Measured properties

ZrB2 (recommended value, 298.15 K) was studied experimentally, and its formation enthalpy equals -322.6 kJ/mol.

Li2SeO3 (298 K) was studied experimentally, and its formation enthalpy equals -1031.8 kJ/mol.